- NiSe1.05 (298 K): standard entropy (experimental) 75.2 J/(mol K)
- Te (298 K): standard entropy (experimental) 50 J/(mol K)
- Ca2Al2SiO7 (gehlenite, 298.15 K): standard entropy (experimental) 209.89 J/(mol K)
- Cr: standard entropy (experimental) 23.77 J/(mol K)
- MgO (periclase, coarse-crystalline, 298 K): standard entropy (experimental) 26.94 J/(mol K)
- MoI3 (298 K): standard entropy (experimental) 209 J/(mol K)
- HgCl2 (298 K): standard entropy (experimental) 144.8 J/(mol K)
- Ag2Te (monoclinic, 298 K): standard entropy (experimental) 155 J/(mol K)
- EuBr2 (tetragonal): standard entropy (experimental) 168 J/(mol K)
- CaI2 (298 K): standard entropy (experimental) 142 J/(mol K)
- CuBr2(H2O)4: standard entropy (experimental) 293.7 J/(mol K)
- V (298 K): standard entropy (experimental) 29.33 J/(mol K)
- GeSe (298 K): standard entropy (experimental) 78.2 J/(mol K)
- Zn2SiO4 (willemite, 298 K): standard entropy (experimental) 131.4 J/(mol K)
- FeBr3 (298 K): standard entropy (experimental) 173.7 J/(mol K)
- PbCl2 (cotunnite, 298 K): standard entropy (experimental) 136 J/(mol K)
- Al (298.15 K): standard entropy (experimental) 28.35 J/(mol K)
- ZnCO3 (hexagonal, 298 K): standard entropy (experimental) 82.4 J/(mol K)
- Be2C (cubic): standard entropy (experimental) 16 J/(mol K)
- CoSO4: standard entropy (experimental) 117.99 J/(mol K)
- U3Si2 (tetragonal, 298 K): standard entropy (experimental) 197.5 J/(mol K)
- S (monoclinic β, 298 K): standard entropy (experimental) 33 J/(mol K)
- KBH4 (298.15 K): standard entropy (experimental) 106.61 J/(mol K)
- SiC (alpha, 298 K): standard entropy (experimental) 16.49 J/(mol K)
- W2B (tetragonal, 298 K): standard entropy (experimental) 66.9 J/(mol K)
- ZrSiO4 (tetragonal): standard entropy (experimental) 85 J/(mol K)
- TlI (298.15 K): standard entropy (experimental) 127.7 J/(mol K)
- BiOCl (298 K): standard entropy (experimental) 103 J/(mol K)
- NH4I (cubic, 298 K): standard entropy (experimental) 113 J/(mol K)
- Zn3Sb2 (298 K): standard entropy (experimental) 256 J/(mol K)
- Lu (298.15 K): standard entropy (experimental) 50.96 J/(mol K)
- AgCl (298 K): standard entropy (experimental) 95.8 J/(mol K)